Reported measurements

- NbN (hexagonal): unit cell (lab-measured) a = 2.952 Å, c = 11.25 Å
- Li2ZnGeS4 (α, orthorhombic, smaller cell, different axis setting): unit cell (lab-measured) a = 7.83 Å, b = 6.53 Å, c = 6.21 Å